compound, source, unit cell
"SrFe0.25Ti0.75O3 (powder, cubic perovskite, annealed in nitrogen, 298 K)", measured, a = 3.909 Å